Au (Fm-3m, fcc, native mineral) | experimental | density 19.2 g/cm³
Nd2PbSe4 (α, cubic, experimental density) | experimental | density 7.62 g/cm³